Reported measurements

Experiments find that NiSi2 (film, at 12398 nm, polycrystalline film) has an extinction coefficient of 24. Experiments find that GaSb (at 1490 nm) has an extinction coefficient of 0.097. Experiments find that InAs (at 633 nm) has an extinction coefficient of 0.61. Experiment gives Au (at 480 nm, 298 K) an extinction coefficient of 1.8. Experiment gives Cu (at 10000 nm, 300 K) an extinction coefficient of 68. Experiments find that Al (film, at 400 nm, 298 K) has an extinction coefficient of 4.5. Experiments find that Ag (at 400 nm) has an extinction coefficient of 1.9. Experiment gives Ge (at 619.9 nm) an extinction coefficient of 0.93. Experiments find that Sb (at 1500 nm, along c) has an extinction coefficient of 4. Experiment gives W (at 12398 nm) an extinction coefficient of 55. Experiment gives Cu (film, at 617 nm) an extinction coefficient of 3.2. Experiment gives Se (amorphous, film, at 600 nm) an extinction coefficient of 0.061. Experiments find that Cr (at 12398 nm) has an extinction coefficient of 30. Experiments find that SiO2 (at 100000 nm, α-quartz, in the basal plane) has an extinction coefficient of 0.00096. Experiments find that Ag (at 633 nm) has an extinction coefficient of 3.9. Experiments find that Si (at 546 nm) has an extinction coefficient of 0.03. Experiments find that Ti (at 400 nm) has an extinction coefficient of 2.7. Experiments find that Mg (at 25.1 nm, near absorption edge, low-absorption side) has an extinction coefficient of 0.0075. Experiment gives Au (at 589.3 nm) an extinction coefficient of 2.8. Experiment gives Ni (film, at 301 nm) an extinction coefficient of 2.2. Experiments find that InP (at 620 nm, 300 K) has an extinction coefficient of 0.3. Experiment gives Ag6In4.4Sb61Te28.6 (film, at 780 nm, crystalline, 298 K) an extinction coefficient of 4.5. Experiments find that Ti (polycrystal, at 124 nm) has an extinction coefficient of 0.88. Experiment gives Au (film, at 650 nm) an extinction coefficient of 3.4. Experiment gives Pt (at 589 nm, bulk) an extinction coefficient of 4.3. Experiments find that Cr (film, at 500 nm) has an extinction coefficient of 4.5. Experiment gives Ni (at 589 nm, 300 K) an extinction coefficient of 3.5. Experiment gives AlN (film, at 632.8 nm) an extinction coefficient of 0.0008. Experiment gives CoSi2 (Fm-3m, film, at 2480 nm, fluorite, thin film grown by MBE) an extinction coefficient of 11. Experiment gives As2Se3 (amorphous, at 24690 nm) an extinction coefficient of 0.00094. Experiments find that W (at 220 nm, 298 K) has an extinction coefficient of 3.7. Experiment gives Re (at 561 nm, bulk) an extinction coefficient of 3.1.